Measured properties

Researchers measured Ca3Fe2(SiO4)3 (Ia-3d, andradite (garnet), relative to Fe foil; octahedral Fe3+ site, for Fe, 77 K) and found that its isomer shift is 0.5 mm/s.

Researchers measured NaMg1.6Fe1.4Al6(BO3)3Si6O18(OH)4 (R3m, tourmaline (dravite-schorl), against Fe metal; intervalence charge transfer doublet, 31.5% area, for Fe, 298 K) and found that its isomer shift is 1.047 mm/s.

When EuB6 (153Eu 83-keV transition, relative to Eu2O3, for Eu, 4.2 K) is measured, the isomer shift is 0.35 mm/s.

When FeOOH (powder, goethite, against metallic iron; natural, in sedimentary rock, possibly Al/Ti substituted, for Fe, 78 K) is measured, the isomer shift is 0.48 mm/s.

When Rb2CaFe(CN)6 (relative to metallic iron, for Fe, 80 K) is measured, the isomer shift is -0.08 mm/s.

Researchers measured Fe2O3 (R-3c, hematite, relative to alpha-Fe, natural iron ore, for Fe, 80 K) and found that its isomer shift is 0.49 mm/s.

Researchers measured Bi0.475Dy0.025Pb0.5Fe0.75Nb0.25O3 (P4mm, ceramic, tetragonal perovskite, against pure iron at 300 K; subspectrum S2, for Fe, 77 K) and found that its isomer shift is 0.517 mm/s.

When NaMg1.6Fe1.4Al6(BO3)3Si6O18(OH)4 (R3m, tourmaline (dravite-schorl), against Fe metal; Fe2+ at Y site, doublet of 22.9% area, for Fe, 298 K) is measured, the isomer shift is 1.067 mm/s.

When FeOOH (Pnma, powder, goethite, centre shift, relative to Rh, for Fe, 80 K) is measured, the isomer shift is 0.362 mm/s.

When KAu(SCN)4 (relative to 197Pt/Pt source, liquid helium temperature, for Au) is measured, the isomer shift is 1.63 mm/s.

When Fe0.33NbS2 (relative to Fe metal, for Fe, 78 K) is measured, the isomer shift is 0.79 mm/s.

Researchers measured FePO4(H2O)2 (strengite, Fe3+, second sample, doublet of 65% area, relative to room-temperature alpha-Fe, for Fe) and found that its isomer shift is 0.42 mm/s.

Researchers measured Fe (against stainless steel source at room temperature, for Fe, 298 K) and found that its isomer shift is 0.1 mm/s.

When (H3O)2SnF6 (relative to β-Sn, for Sn) is measured, the isomer shift is -3 mm/s.

Researchers measured Fe0.33NbS2 (relative to Fe metal, for Fe, 300 K) and found that its isomer shift is 0.68 mm/s.

When Eu1.5Y0.5PdSi3 (against SmF3 source, R2 site, for Eu, 2 K) is measured, the isomer shift is -9.9 mm/s.

When S (amorphous, dilute 129I probe from Te parent, relative to Na129I, for I) is measured, the isomer shift is 1.26 mm/s.

Researchers measured SbTeI (relative to SnO2, for Sb, 77 K) and found that its isomer shift is -14.7 mm/s.

When GdFe3 (R-3m, PuNi3 type, b site, relative to sodium nitroprusside, for Fe, 4.2 K) is measured, the isomer shift is 0.31 mm/s.

Researchers measured Fe (relative to alpha-Fe; metallic iron phase in fired ceramsite, for Fe, 298 K) and found that its isomer shift is 0 mm/s.

When Gd13.5Fe44.5B42 (relative to α-Fe, for Fe, 4.2 K) is measured, the isomer shift is 0.127 mm/s.

Researchers measured Fe (α (bcc), against 57Co:Rh source at 4.2 K, residual α-Fe in deuterium-loaded sample, for Fe, 4.2 K) and found that its isomer shift is -0.128 mm/s.

When Zn0.45Fe2.55O4 (powder, spinel, relative to alpha-Fe at room temperature, octahedral B site, magnetic component, for Fe, 298 K) is measured, the isomer shift is 0.52 mm/s.

When Sr2Fe1.04Ru0.96O6 (Pnma, polycrystal, Fe3+ major subspectrum, above 90 K, relative to iron metal at room temperature, for Fe) is measured, the isomer shift is 0.36 mm/s.

Researchers measured CaFeSi2O6 (hedenbergite, Fe2+ at M1 site, relative to metallic iron, for Fe, 298 K) and found that its isomer shift is 1.19 mm/s.

Researchers measured Fe6(OH)12CO3(H2O)3 (carbonate green rust, Fe(III) doublet D3, relative to alpha-Fe at room temperature, for Fe, 298 K) and found that its isomer shift is 0.4 mm/s.

Researchers measured Fe2O3 (hematite, against alpha-Fe, for Fe, 295 K) and found that its isomer shift is 0.37 mm/s.

When SnCl2 (against alpha-Sn, for Sn, 80 K) is measured, the isomer shift is 2.07 mm/s.

Researchers measured Fe4(Fe(CN)6)3 (Turnbull's blue, high-spin Fe3+ site, relative to Fe metal, for Fe, 1.6 K) and found that its isomer shift is 0.56 mm/s.

Researchers measured Eu3Fe5O12 (garnet, 153Eu 103-keV transition, relative to Eu2O3, for Eu, 4.2 K) and found that its isomer shift is 0.42 mm/s.

When Al2O3 (corundum, Fe3+ dopant in Al2O3, relative to Fe foil, for Fe) is measured, the isomer shift is 0.4 mm/s.

When EuPd3 (153Eu 103-keV transition, relative to Eu2O3, for Eu, 4.2 K) is measured, the isomer shift is -4 mm/s.